[experimental] CaAl2Si6O16(H2O)4 (Pc, at 589 nm, yugawaralite, middle principal value): refractive index = 1.5
[experimental] KNbO3 (Amm2, at 532 nm, orthorhombic, greatest principal value, 298 K): refractive index = 2.4
[experimental] YbOF (at 589 nm, orthorhombic): refractive index = 1.8
[experimental] KB5O8(H2O)4 (at 400 nm, along a, 298 K): refractive index = 1.5
[experimental] Be3Al2Si6O18 (at 589 nm, beryl, in the basal plane): refractive index = 1.6
[experimental] ZnSe (at 8000 nm, 298 K): refractive index = 2.4
[experimental] SiO2 (amorphous, film, electron-beam-assisted CVD, 350 °C substrate): refractive index = 1.5
[experimental] Y2O3 (film, at 800 nm, polycrystalline film): refractive index = 1.9
[experimental] Al2PO4(OH)3 (at 589 nm, augelite, birefringent, single value): refractive index = 1.6
[experimental] CsGa(SO4)2(H2O)12 (at 589 nm, alum, relative to air, 290 to 295 K): refractive index = 1.5
[experimental] MnSiO3 (at 589 nm, rhodonite, greatest principal value): refractive index = 1.7
[experimental] CaAl2Si2O8 (P-1, at 589 nm, anorthite, middle principal value): refractive index = 1.6